Mg2SiO4 (olivine, for Mg, along [001]) | measured | activation energy of diffusion 444 kJ/mol
Fe (austenite (γ, fcc), for Nb) | measured | activation energy of diffusion 264 kJ/mol
Al2O3 (lattice diffusion, for Cr, 1673 to 1923 K) | measured | activation energy of diffusion 306 kJ/mol
Ta (interstitial O, Ta-0.081% O, for O, 410 K) | measured | activation energy of diffusion 104.6 kJ/mol
Zn (P63/mmc, hcp, self-diffusion, for Zn, in the basal plane) | measured | activation energy of diffusion 96.4 kJ/mol
Ni0.568Co0.432 (for Ni, 1436 to 1683 K) | measured | activation energy of diffusion 267.1 kJ/mol
Fe (Im-3m, ferrite (bcc), for C) | measured | activation energy of diffusion 75.4 kJ/mol
Zr (β, high-energy term of two-exponential fit, for Ce, 1153 to 1873 K) | measured | activation energy of diffusion 310 kJ/mol
Te (polycrystal, for Hg, 543 to 713 K) | measured | activation energy of diffusion 78.3 kJ/mol
Cu (polycrystal, extrapolated to zero solute, for Ti, 973 to 1283 K) | measured | activation energy of diffusion 196 kJ/mol
Fe (Im-3m, α (bcc), for C) | measured | activation energy of diffusion 88 kJ/mol
Mo (for C) | measured | activation energy of diffusion 171 kJ/mol
Zr0.88Mg0.12O1.88 (Fm-3m, cubic fluorite, high-temperature cubic single-phase region, for O) | measured | activation energy of diffusion 62.8 kJ/mol
Cu2O (for O) | measured | activation energy of diffusion 164.43 kJ/mol
YBa2Cu3O7 (orthorhombic, tracer diffusion, for O, along b) | measured | activation energy of diffusion 119 kJ/mol
Co0.15Ni0.85 (intrinsic diffusion in concentration gradient, for Ni, 1263 to 1423 K) | measured | activation energy of diffusion 232 kJ/mol